- Ca3ZrSi2O9 (baghdadite, natural, about 11% Ti on Zr site): monoclinic angle β (measured) 91 °
- LiAlSi2O6 (spodumene): monoclinic angle β (measured) 110 °
- Al(PO3)3 (monoclinic): monoclinic angle β (measured) 82 °
- KLi2AlSi4O10F2 (polylithionite-1M, 298 K): monoclinic angle β (measured) 100 °
- K2Cu3(SO4)3O (fedotovite): monoclinic angle β (measured) 112 °
- TaAs2 (NbAs2 type): monoclinic angle β (measured) 120 °
- Cs0.65Pb3.65Bi11.35Se21 (monoclinic): monoclinic angle β (measured) 113 °
- PtTe (PtTe type, monoclinic): monoclinic angle β (measured) 109 °
- Ba2CdMnFe2F14 (BaMnGaF7 type): monoclinic angle β (measured) 91 °
- Cu3(AsO4)2 (synthetic monoclinic P21/c): monoclinic angle β (measured) 92 °
- ZnAl2(SO4)4(H2O)22 (dietrichite): monoclinic angle β (measured) 100 °
- K3CuNb2Se12 (P21/n setting): monoclinic angle β (measured) 96 °
- ZrO2 (ceramic, monoclinic (baddeleyite), 298 K): monoclinic angle β (measured) 99 °
- CaSO4(H2O)2 (gypsum, A2/n setting): monoclinic angle β (measured) 114 °
- Tl6Pb144As246S516 (incomsartorite): monoclinic angle β (measured) 90 °
- ZrS3 (ZrSe3 type): monoclinic angle β (measured) 97 °